Table 3. Bandgap of some solids
Material	$E_g$ (eV)
Zn2NF	2.8
ZnTm2S4	3.6
In2O3(ZnO)3	2.6
ZnSe0.5Te0.5	2.3
ZnSiP2	2.1
Cu2ZnSiS4	3.04